Values from experiment

[measured] Fe (Im-3m, film, bcc, 0.56 nm film on V(110), Cr/Au capped, 2 K): saturation moment per atom = 1.1 μB
[measured] HoCoAl (P63/mmc, MgZn2 type): saturation moment per atom = 2.85 μB
[measured] NiFe2O4 (spinel): saturation moment per atom = 0.314 μB
[measured] SrTi0.7Co0.3O3 (film, per Co, nominal composition, oxygen-deficient film, in the basal plane, 300 K): saturation moment per atom = 0.186 μB
[measured] MnFeF5(H2O)2 (powder, spontaneous moment, low temperature): saturation moment per atom = 0.192 μB
[measured] Co (fcc): saturation moment per atom = 1.739 μB
[measured] Co78P14B8 (amorphous, printed per Co atom): saturation moment per atom = 0.897 μB
[measured] Ni: saturation moment per atom = 0.6 μB
[measured] Mn3O4 (body-centred tetragonal, 0 K): saturation moment per atom = 0.264 μB
[measured] Co2MnSi (low temperature compared to Tc): saturation moment per atom = 1.25 μB
[measured] Ni45Co5Mn25Ga25 (martensite, at 9 T, nominal composition, 10 K): saturation moment per atom = 1.05 μB
[measured] Ba2Cu2Fe12O22 (Y-type, 0 K): saturation moment per atom = 0.187 μB